Experimental results

[experimental] MgO (Fm-3m, rock salt, Hill average from single-crystal constants, 298 K): shear modulus = 130.84 GPa
[experimental] Mg: shear modulus = 16.9 GPa